Laboratory data

- AgGaSe2 (I-42d, chalcopyrite): refractive index (measured) 2.8
- CdTe (at 400000 nm): refractive index (measured) 3.2